Reported measurements

| composition | superconducting temperature [K], experimental |
|---|---|
| La1.8Sr0.2CuO4 (ceramic, approximate, fully oxidized, small unspecified oxygen deficiency) | 40 |
| NbN (film, r.f. sputtered, 260 A grain size) | 17.3 |
| CoLa3 (orthorhombic) | 4.01 |
| Ir4Si10Y5 (tP38 (Co4Sc5Si10)) | 3.1 |